Reported measurements

Experiments find that Cr0.218Fe0.168Ni0.614 (polycrystal, for Cr, 1298 to 1548 K) has an activation energy of diffusion of 282 kJ/mol.

Experiments find that U (α, for U, 853 to 923 K) has an activation energy of diffusion of 168 kJ/mol.

Experiments find that Zr (Im-3m, polycrystal, β, for Cr, 1173 to 1473 K) has an activation energy of diffusion of 134 kJ/mol.

Experiments find that SiO2 (β-quartz, listed as oxygen permeation, for O, 1143 to 1453 K) has an activation energy of diffusion of 195 kJ/mol.